urania
Forbidden gap: 2.1 eV

UNi2
Forbidden gap: 0 eV